Experimental results

composition	Debye temperature (measured) [K]
W (from elastic constants, elastic)	371
Cu (Fm-3m, fcc)	333
GaSb (F-43m, zincblende, calorimetric, 300 K)	240
AuCu3 (limit T to 0 K, calorimetric)	285